{"formula": "CdS (P63mc, wurtzite, to NaCl structure, on pressure increase, 298 K)", "source": "measured", "transition pressure [GPa]": 2.3}
{"formula": "ZrO2 (P21/c, baddeleyite, to orthorhombic-I (Pbca), approximate, depends on grain size)", "source": "measured", "transition pressure [GPa]": 3}
{"formula": "Er (P63/mmc, hP2-Mg, to hR9-Sm type, 298 K)", "source": "measured", "transition pressure [GPa]": 12.4}
{"formula": "H2O (molecular solid, molecular to atomic crystal)", "source": "measured", "transition pressure [GPa]": 60}
{"formula": "Y (P63/mmc, hcp, to Sm-type, approximate, on compression, 298 K)", "source": "measured", "transition pressure [GPa]": 10}
{"formula": "NH4F (II, to phase III, 298 K)", "source": "measured", "transition pressure [GPa]": 1.1531}
{"formula": "PbHfO3 (tetragonal (II), to orthorhombic phase III, approximate)", "source": "measured", "transition pressure [GPa]": 15}
{"formula": "CaO (Fm-3m, halite, to CsCl structure, 298 K)", "source": "measured", "transition pressure [GPa]": 60}
{"formula": "NaCl (fcc, to bcc phase, extrapolated to 0 K from room temperature, 0 K)", "source": "measured", "transition pressure [GPa]": 28.2}
{"formula": "AlN (P63mc, wurtzite, to rock salt, 1800 K)", "source": "measured", "transition pressure [GPa]": 16}
{"formula": "P (to A7 structure, 300 K)", "source": "measured", "transition pressure [GPa]": 4.5}
{"formula": "Cd0.4Mn0.6Te (F-43m, zincblende, to rock-salt (B1) structure)", "source": "measured", "transition pressure [GPa]": 2.5}
{"formula": "HgTe (F-43m, sphalerite, to hexagonal cinnabar structure, approximate)", "source": "measured", "transition pressure [GPa]": 1.4}
{"formula": "Cs (oC16, to hP4, La type (dhcp), 298 K)", "source": "measured", "transition pressure [GPa]": 72}
{"formula": "PbZrO3 (powder, orthorhombic (I), to monoclinic phase II, approximate)", "source": "measured", "transition pressure [GPa]": 35}
{"formula": "Tb (to hR9)", "source": "measured", "transition pressure [GPa]": 3}
{"formula": "InP (Fm-3m, NaCl, to Cmcm, on pressure increase, 298 K)", "source": "measured", "transition pressure [GPa]": 28}
{"formula": "P (orthorhombic, to As-type rhombohedral structure, 298 K)", "source": "measured", "transition pressure [GPa]": 5.5}
{"formula": "Ce (γ (fcc), to alpha phase (isostructural), approximate value)", "source": "measured", "transition pressure [GPa]": 0.8}
{"formula": "Cs (bcc, to fcc, 298 K)", "source": "measured", "transition pressure [GPa]": 2.4}
{"formula": "CaCO3 (R-3c, calcite (CaCO3-I), to triclinic CaCO3-III, on compression, 298 K)", "source": "measured", "transition pressure [GPa]": 2}
{"formula": "ZnGa2Se4 (defect stannite, to defect NaCl-type; onset, phases coexist to 18.5 GPa)", "source": "measured", "transition pressure [GPa]": 15.5}
{"formula": "HoH3 (hexagonal (hcp metal sublattice), to fcc metal sublattice)", "source": "measured", "transition pressure [GPa]": 7.8}
{"formula": "B4.3C (to structure with more ordered polar C atoms)", "source": "measured", "transition pressure [GPa]": 33.2}
{"formula": "As2S3 (P21/c, orpiment, to isostructural monoclinic phase, second-order, approximate)", "source": "measured", "transition pressure [GPa]": 25}
{"formula": "PbTe (Pnma, Pnma high-pressure phase, to CsCl type, approximate)", "source": "measured", "transition pressure [GPa]": 18}
{"formula": "Fe2O3 (P-1, ζ (distorted perovskite), to θ-Fe2O3 (Aba2), on compression, 298 K)", "source": "measured", "transition pressure [GPa]": 67}
{"formula": "FeF2 (P42/mnm, rutile type, to CaF2 type)", "source": "measured", "transition pressure [GPa]": 4.5}
{"formula": "TlNO3 (II, to phase III, 398.5 K)", "source": "measured", "transition pressure [GPa]": 0.7845}
{"formula": "As (R-3m, A7, to primitive cubic As-II)", "source": "measured", "transition pressure [GPa]": 25}
{"formula": "Ce (α″ monoclinic cm(2), to ε (tetragonal ct(2)), 298 K)", "source": "measured", "transition pressure [GPa]": 12.2}
{"formula": "ZnS (F-43m, zincblende, to high-pressure phase, under shock compression)", "source": "measured", "transition pressure [GPa]": 17.4}